Values from experiment

Measurements on CaCrO4 yield a bulk modulus of 103.7 GPa.
By experiment, one obtains for Tm (298 K) a bulk modulus of 45.6 GPa.
By experiment, one obtains for Co(OH)2 a bulk modulus of 73.3 GPa.
Measurements on Rh (300 K) yield a bulk modulus of 266.5 GPa.
Measurements on KBr (adiabatic, 673 K) yield a bulk modulus of 12.71 GPa.
Measurements on Al yield a bulk modulus of 79.4 GPa.
Measurements on Co (hexagonal, Reuss value from single-crystal elastic constants, 298 K) yield a bulk modulus of 190.4 GPa.
By experiment, one obtains for Ar (solid) a bulk modulus of 2.67 GPa.
By experiment, one obtains for Al2O3 (R-3c, corundum, isothermal, 300 K) a bulk modulus of 252.11 GPa.
Measurements on NaCl yield a bulk modulus of 24.5 GPa.
Measurements on Mg0.73Fe0.26O (Fm-3m, halite) yield a bulk modulus of 158 GPa.
By experiment, one obtains for Sr (isothermal, 298 K) a bulk modulus of 11.6 GPa.
By experiment, one obtains for LaSe (fcc) a bulk modulus of 74 GPa.
By experiment, one obtains for NaCl (isothermal, 773 K) a bulk modulus of 15.89 GPa.
By experiment, one obtains for MgO (isothermal, 100 K) a bulk modulus of 165.6 GPa.
By experiment, one obtains for ZnS a bulk modulus of 77 GPa.
By experiment, one obtains for MnO (adiabatic, computed from measured C11 and C12, 300 K) a bulk modulus of 149 GPa.
Measurements on ZnS (F-43m, zincblende) yield a bulk modulus of 77 GPa.
Measurements on Fe3O4 (Fd-3m, magnetite, spinel type, isothermal, K' fixed at 4) yield a bulk modulus of 186 GPa.
By experiment, one obtains for YBa2Cu3O6.93 (refit of lattice parameters up to 0.578 GPa, with B' = 28) a bulk modulus of 115 GPa.
Measurements on MgSiO3 (ilmenite) yield a bulk modulus of 210 GPa.
By experiment, one obtains for CoS2 (cattierite, isothermal, linear P-V fit to 3.6 GPa) a bulk modulus of 118.3 GPa.
By experiment, one obtains for Sr (Fm-3m, fcc) a bulk modulus of 12.1 GPa.
Measurements on LiIO3 (hexagonal, Hill average of measured adiabatic single-crystal elastic constants, 298 K) yield a bulk modulus of 37.01 GPa.